Reported measurements

## Rb4Ge4Se10
Experimental results
unit cell: a = 16.095 Å, b = 16.09 Å, c = 9.39 Å

## CaGa2 (P6/mmm, C32)
Experimental results
unit cell: a = 4.31 Å, c = 4.31 Å

## SrNa0.5Re0.5O3 (perovskite, pseudocubic subcell, cube root of volume per formula unit)
Experimental results
unit cell: a = 4.065 Å

## CdAl2O4 (R-3)
Experimental results
unit cell: a = 14.212 Å, c = 9.581 Å